Measured properties

- Mg2SiO4 (forsterite): volume thermal expansion coefficient (measured) 35 10⁻⁶/K
- Al2O3 (673 K): volume thermal expansion coefficient (measured) 26 10⁻⁶/K
- MgSiO3 (orthorhombic, 298 K): volume thermal expansion coefficient (measured) 22.5 10⁻⁶/K
- KIO3 (P21/m, monoclinic, 195 to 288 K): volume thermal expansion coefficient (measured) 95 10⁻⁶/K
- Zr (800 K): volume thermal expansion coefficient (measured) 24.6 10⁻⁶/K
- W (273 to 1073 K): volume thermal expansion coefficient (measured) 14.2 10⁻⁶/K
- BeAl2O4 (Pnma, chrysoberyl, 300 K): volume thermal expansion coefficient (measured) 23.8 10⁻⁶/K
- Na (bcc): volume thermal expansion coefficient (measured) 216 10⁻⁶/K
- LiI (mean over range printed as 0-79 C): volume thermal expansion coefficient (measured) 167 10⁻⁶/K
- CaF2 (fluorite, 298 K): volume thermal expansion coefficient (measured) 63 10⁻⁶/K
- SiO2 (C2/c, coesite, 293 to 1273 K): volume thermal expansion coefficient (measured) 6.9 10⁻⁶/K
- BaSO4 (mean over range, 195 to 294 K): volume thermal expansion coefficient (measured) 75 10⁻⁶/K
- NaAlSi2O6(H2O) (analcime, 273 to 373 K): volume thermal expansion coefficient (measured) 27.783 10⁻⁶/K
- Os (273 to 373 K): volume thermal expansion coefficient (measured) 15 10⁻⁶/K
- CaS (303 to 348 K): volume thermal expansion coefficient (measured) 51 10⁻⁶/K
- Gd2Fe16.5Cr0.5 (P63/mmc, Th2Ni17 type, anomalous, near magnetic ordering, 472 to 592 K): volume thermal expansion coefficient (measured) -21.4 10⁻⁶/K